Values from experiment

## Fe2TiO5 (monoclinic pseudobrookite, monoclinic C2 cell)
Lab-measured results
unit cell: a = 22.23 Å, b = 3.73 Å, c = 9.8 Å

## Mg2Al4Si5O18 (hexagonal cordierite, regression of lattice parameter data, value at 0 C, 273 K)
Lab-measured results
unit cell: a = 9.781 Å, c = 9.34 Å

## Mn0.74Cu0.26 (γ (tetragonal, fct), 4.2 K)
Lab-measured results
unit cell: a = 3.749 Å, c = 3.7 Å

## Mn(NH3)6(SO3F)2 (Fm-3m, K2PtCl6 type (J1_1))
Lab-measured results
unit cell: a = 11.61 Å